compound & method & thermal conductivity [W/(m K)] \\
\hline
Ag (293 K) & experiment & 424 \\
C (Fd-3m, diamond, CVD, 300 K) & experiment & 2000 \\